Laboratory data

| composition | Schottky defect formation energy [eV], measured |
|---|---|
| KCl (833 to 1033 K) | 2.31 |
| KBr (doped material) | 2.37 |
| RbCl (undoped, from ionic conductivity analysis) | 2.5 |
| NaCl | 2.45 |
| LiF (Fm-3m, NaCl type) | 2.5 |
| NaCl | 2.28 |
| NaCl (refined value, OH-doped crystal) | 2.28 |
| CsI (CsCl type) | 1.9 |
| LiF | 2.42 |
| NaCl | 2.5 |
| KCl (enthalpy) | 2.54 |
| KBr | 2.54 |
| CsI (per vacancy pair) | 1.9 |
| CsBr (Pm-3m, CsCl structure) | 1.74 |
| KBr (analysed with dislocation model) | 2.33 |
| CsBr (Pm-3m, CsCl type, per Schottky pair) | 2 |